Values from experiment

In the laboratory, K0.8Fe1.6Se2 (245 phase, sqrt5 x sqrt5 Fe-vacancy order, approximate; block antiferromagnetic phase within phase-separated superconducting K0.88Fe1.63Se2, for Fe) shows an ordered moment of 3.3 μB.

In the laboratory, Cr (Im-3m, bcc, for Cr) shows an ordered moment of 0.5 μB.

According to lab measurements, Nd2Fe13SiBH2.8 (P42/mnm, 4c site, for Fe, 2 K) has an ordered moment of 2.2 μB.

In the laboratory, PrFeAsO (for Fe) shows an ordered moment of 0.35 μB.